Experimental results

| formula | unit cell, experimental |
|---|---|
| K2HgCl4(H2O) (powder) | b = 11.662 Å, c = 8.925 Å |